composition, source, monoclinic angle β [°]
CuAgPbBi4Se8 (luxembourgite), lab-measured, 108.92